AgInGeSe4 (Eg = 1.58 eV) is a semiconductor. Eg(PdSe2) = 0.4 eV.